[experimental] Pt (film, evaporated in ultra-high vacuum): work function = 5.3 eV
[experimental] LaB6 (vacuum work function): work function = 2.7 eV
[experimental] Si: work function = 4.95 eV
[experimental] LaB6 ((111) face, Richardson work function, 1200 to 1650 K): work function = 3.4 eV
[experimental] CeB6 ((100) face, Richardson value for A = 120.4): work function = 2.37 eV
[experimental] Re (apparent Richardson value, uncorrected for temperature dependence): work function = 5.1 eV
[experimental] Cd (film, film on Ta, relative to Ba reference): work function = 4.08 eV
[experimental] Mo ((211) face, relative to emitter average): work function = 4.58 eV
[experimental] Ni ((100) face): work function = 5.17 eV
[experimental] Ni (clean metal electrode): work function = 5.15 eV
[experimental] W (Im-3m, (111) face, bcc): work function = 4.41 eV
[experimental] Ta (Richardson plot value with fitted A): work function = 4.17 eV
[experimental] Pb: work function = 4.01 eV
[experimental] Rb (Im-3m, polycrystal, bcc, single experimental value): work function = 2.15 eV
[experimental] Sm (rhombohedral): work function = 2.7 eV
[experimental] Cu3Ge (film, ε1 (orthorhombic), epitaxial on c-plane sapphire, twinned, average over surface): work function = 4.47 eV